H2 (solid, solid molecular hydrogen) by measurement -> band gap 15.0 eV
CdTe (approximate value, 0 K) by measurement -> band gap 1.6 eV
AlN by measurement -> band gap 6.0 eV
InP (direct, at the zone centre) by measurement -> band gap 1.4 eV
C (Fd-3m, diamond, indirect, 300 K) by measurement -> band gap 5.5 eV
GaP (300 K) by measurement -> band gap 2.3 eV
Zn3P2 by measurement -> band gap 1.4 eV
Bi0.87Sb0.13 (thermal gap, from low-temperature resistance, resistance vs temperature) by measurement -> band gap 0.017 eV
Si35C26N39 (band edge) by measurement -> band gap 3.8 eV
Cu2BaS2 (film, α, orthorhombic) by measurement -> band gap 2.3 eV
CdIn2Se4 (β, indirect, absorption, 300 K) by measurement -> band gap 1.3 eV
Pb2Nb2Se4O15 (monoclinic) by measurement -> band gap 3.1 eV
CsBr by measurement -> band gap 6.9 eV
CdTe (bulk, approximate) by measurement -> band gap 1.4 eV
InSb by measurement -> band gap 0.2 eV
PbTe (Fm-3m, NaCl type, conduction minimum at L, 300 K) by measurement -> band gap 0.3 eV
PbSe (direct, 300 K) by measurement -> band gap 0.3 eV
CdGeP2 (chalcopyrite, direct, lowest interband transition A) by measurement -> band gap 1.7 eV
Sb2Se3 (300 K) by measurement -> band gap 1.2 eV
LaTiO3 (Mott insulator, optical reflectivity) by measurement -> band gap 0.2 eV
Si (high purity, 0 K) by measurement -> band gap 1.2 eV
MgF2 by measurement -> band gap 12.0 eV
SrSnO3 (Pnma, orthorhombic perovskite, indirect) by measurement -> band gap 4.3 eV
P (fibrous red phosphorus) by measurement -> band gap 1.9 eV
GaAs (direct) by measurement -> band gap 1.4 eV
SnO2 (P42/mnm, rutile, 298 K) by measurement -> band gap 3.6 eV
CuInS2 (film, spray pyrolysis) by measurement -> band gap 1.3 eV
YLiF4 by measurement -> band gap 10.5 eV
GaAs (band-to-band emission peak, n-type Te-doped, photoluminescence, 298 K) by measurement -> band gap 1.4 eV
InP (direct, optical) by measurement -> band gap 1.3 eV
CdS (wurtzite, direct, 300 K) by measurement -> band gap 2.4 eV
PtS2 (approximate value) by measurement -> band gap 1.0 eV